[experimental] KF (cubic): refractive index = 1.352
[experimental] Be3Al2Si6O18 (at 589 nm, beryl, mean index): refractive index = 1.57
[experimental] MgO (polycrystal, at 587.6 nm, hot-pressed): refractive index = 1.737
[experimental] Zn3(PO4)2(H2O)4 (Pnma, at 589 nm, hopeite, least principal value): refractive index = 1.572
[experimental] Mn3Al2(SiO4)3 (Ia-3d, at 589 nm, garnet, synthetic, anhydrous): refractive index = 1.8
[experimental] Fe6(PO4)4(OH)5(H2O)6 (C2/c, at 589 nm, beraunite, variable between samples, middle principal value): refractive index = 1.786
[experimental] TiO2 (I41/amd, film, at 330 nm, anatase, epitaxial film): refractive index = 3.79
[experimental] ZnSe (film, at 550 nm): refractive index = 2.6
[experimental] YLiF4 (tetragonal, Nd-doped, in the basal plane): refractive index = 1.46
[experimental] LiNbO3 (R3c, at 420 nm, 0.5 wt% MgO added, along c, 353 K): refractive index = 2.309
[experimental] LiTaO3 (at 3.189e+06 nm, microwave, at 94 GHz, in the basal plane): refractive index = 6.5
[experimental] K2PtCl6 (at 589 nm, 298 K): refractive index = 1.825
[experimental] PbSO4 (at 486.1 nm, anglesite, F line, middle principal value, 293 K): refractive index = 1.901
[experimental] Si25As25Te50 (amorphous, infrared glass): refractive index = 2.93
[experimental] Dy2O3 (film, at 1400 nm): refractive index = 1.83
[experimental] KNbO3 (at 633 nm, orthorhombic, least principal value, 295 K): refractive index = 2.1687